Reported measurements

| formula | ionisation energy [eV], measured |
|---|---|
| KI (photoemission threshold) | 7.3 |
| GaAs (clean surface prepared in UHV, approximate) | 5.4 |
| GaN (p-type; sum of electron affinity and band gap) | 7.5 |
| CdTe (F-43m, zincblende) | 5.78 |
| CdF2 (photoemission threshold, Ar-sputtered and annealed surface) | 11.7 |
| GaAs ((100) face, 8x2 reconstructed surface) | 5.15 |
| AgBr | 7.15 |
| ZnO | 7.47 |
| PbTe (photoemission threshold) | 5 |
| C70 (fullerite) | 6.4 |
| EuO (Fm-3m, photothreshold) | 2.7 |
| Rb3Sb (film, photoelectric threshold energy) | 2.2 |
| Te (photoemission threshold) | 4.9 |
| GaAs ((001) face, c(4x4) reconstruction, work function plus Fermi level position 0.4 eV) | 5.25 |
| CdTe | 5.9 |
| CdTe (sum of gap and electron affinity) | 5.9 |